AgLa₃GeS₇
Band-gap energy: 2.5 eV

Nb₃Ag
Band-gap energy: 0 eV